Measured properties

formula, source, unit cell
"CaAl3(PO3OH)(SiO3OH)(OH)6 (R-3m, viséite)", measured, "a = 6.89 Å, c = 18.065 Å"
Ni5(OH)4(AsO4)2 (reppiaite type), measured, "a = 9.291 Å, b = 9.008 Å, c = 5.149 Å"